Experimental results

Q: What volume thermal expansion coefficient has been measured for Eu (Im-3m, bcc, 297 K)?
A: 105 10⁻⁶/K.